Laboratory data

## Gd (P63/mmc, hcp)
Experimental results
Curie temperature: 294 K

## EuO
Experimental results
Curie temperature: 69.6 K

## NdN (Fm-3m, NaCl type)
Experimental results
Curie temperature: 32 K

## La0.75Sr0.20Ca0.05MnO3 (perovskite)
Experimental results
Curie temperature: 325 K

## SmOs2
Experimental results
Curie temperature: 34 K

## NH4CoFeF6 (Fd-3m, powder, modified pyrochlore, RbNiCrF6 type, approximate, disordered Co/Fe, ferrimagnetic or possibly spin-glass ordering)
Experimental results
Curie temperature: 11 K

## Co2CrAl (polycrystal, B2, not annealed)
Experimental results
Curie temperature: 340 K

## Gd3Co2FeGe2O12
Experimental results
Curie temperature: 102 K

## Tb0.4Dy0.6Al2 (in 19 kOe field)
Experimental results
Curie temperature: 94 K

## Lu2Fe14B
Experimental results
Curie temperature: 535 K

## Fe2RhS4 (spinel)
Experimental results
Curie temperature: 480 K

## Dy0.2Er0.8Al2 (in 19 kOe field)
Experimental results
Curie temperature: 31 K